By experiment, one obtains for CdS (n-type) a band gap of 2.4 eV.
By experiment, one obtains for NiO (approximate, photoemission and inverse photoemission) a band gap of 4.0 eV.
By experiment, one obtains for AlAs (indirect, Γ-X) a band gap of 2.23 eV.
Measurements on SrTiO3 yield a band gap of 3.3 eV.